{"formula": "SnTe (300 K)", "source": "lab-measured", "density [g/cm³]": 6.452}
{"formula": "SrO2 (tetragonal, 298 K)", "source": "lab-measured", "density [g/cm³]": 4.78}
{"formula": "TaP2 (NbAs2 type)", "source": "lab-measured", "density [g/cm³]": 8.41}
{"formula": "Cu3Sn (ε, 298 K)", "source": "lab-measured", "density [g/cm³]": 8.9}
{"formula": "Ca2(CO3)F2 (Pbcn, brenkite)", "source": "lab-measured", "density [g/cm³]": 3.126}
{"formula": "EuFeO3 (perovskite, from unit-cell volume)", "source": "lab-measured", "density [g/cm³]": 7.333}
{"formula": "Si", "source": "lab-measured", "density [g/cm³]": 2.32}
{"formula": "(NH4)2CrO4 (C2/m, X-ray density)", "source": "lab-measured", "density [g/cm³]": 1.914}